[measured] Na2C60 (Pa-3, sc): unit cell = a = 14.189 Å